Experimental results

Task: give the experimental result for Al70Pd20Mn8Cr2 (polycrystal, icosahedral quasicrystal, fit above 217 K, 1000 Oe).
Answer: Curie-Weiss temperature 140.1 K

Task: give the experimental result for TmAl (Pbcm).
Answer: Curie-Weiss temperature -2 K

Q: What Curie-Weiss temperature has been measured for Ce0.6Pr0.4Al2?
A: 0 K.

Task: give the experimental result for Nd2S3 (γ).
Answer: Curie-Weiss temperature -42 K

Q: What Curie-Weiss temperature has been measured for NdRhPb (P-62m, ZrNiAl type, along a)?
A: -55 K.

Q: What Curie-Weiss temperature has been measured for (Cr0.1V0.9)5S6 (Curie-Weiss fit with temperature-independent term; mainly Pauli paramagnetic)?
A: 23 K.

Q: What Curie-Weiss temperature has been measured for TbMn2Ge2?
A: 100 K.

Task: give the experimental result for Pr2(SO4)3(H2O)8 (fit above 140 K).
Answer: Curie-Weiss temperature -33 K

Q: What Curie-Weiss temperature has been measured for NbF3?
A: -180 K.

Q: What Curie-Weiss temperature has been measured for Fe0.25Li0.25Ni1.5GeO4 (Fd-3m, spinel)?
A: 85 K.

Task: give the experimental result for La0.67Sr0.33Mn0.95Sn0.05O3 (film, on SrTiO3 (100), 500 Oe).
Answer: Curie-Weiss temperature 284 K

Q: What Curie-Weiss temperature has been measured for Tb2(SO4)3 (293 to 630 K)?
A: -2.3 K.